Reported measurements

[experimental] Si (valence band top at k=0, heavy holes): hole mass = 0.5 m_e